Reported measurements

## Tb3Fe28.0Cr1.0H4.2 (powder)
Experimental results
monoclinic angle β: 97.2 °

## RbGaSi3O8 (high sanidine, 298 K)
Experimental results
monoclinic angle β: 116.43 °